Measured properties

Q: What thermal conductivity has been measured for ZnS (hexagonal, impurities below 5e17 cm-3, 80 K)?
A: 155 W/(m K).

Task: give the experimental result for Ag8GeS6 (argyrodite, 298 K).
Answer: thermal conductivity 0.3 W/(m K)

Q: What thermal conductivity has been measured for Al2O3 (R-3c, corundum, 1000 K)?
A: 10.5 W/(m K).

Q: What thermal conductivity has been measured for BiSe (lattice part, 300 K)?
A: 0.6 W/(m K).

Q: What thermal conductivity has been measured for SiO2 (quartz, in the basal plane, 195 K)?
A: 10.4 W/(m K).

Q: What thermal conductivity has been measured for Be (P63/mmc, polycrystal, hcp, sintered powder, 473 K)?
A: 163 W/(m K).

Task: give the experimental result for Cd0.96Zn0.04Te.
Answer: thermal conductivity 5.5 W/(m K)

Task: give the experimental result for Se (in the basal plane, 373.2 K).
Answer: thermal conductivity 1.4 W/(m K)

Q: What thermal conductivity has been measured for La0.9Sr0.1CoO3 (300 K)?
A: 1.5 W/(m K).

Task: give the experimental result for KH2PO4 (300 K).
Answer: thermal conductivity 2.1 W/(m K)

Task: give the experimental result for C (Fd-3m, diamond, approximate).
Answer: thermal conductivity 2000 W/(m K)

Task: give the experimental result for Al2SiO5 (andalusite, average of literature measurements, mostly 20-35 C, 298 K).
Answer: thermal conductivity 7.1 W/(m K)

Task: give the experimental result for AlN (P63mc, ceramic, wurtzite, sintered with CaO-YF3 additive, 1600 C).
Answer: thermal conductivity 200 W/(m K)

Task: give the experimental result for SiC (F-43m, β, CVD material, approximate value).
Answer: thermal conductivity 200 W/(m K)

Task: give the experimental result for Cu2GeS3 (high-temperature form, 300 K).
Answer: thermal conductivity 1.2 W/(m K)

Q: What thermal conductivity has been measured for Ir (highest-purity specimen, 100 K)?
A: 172 W/(m K).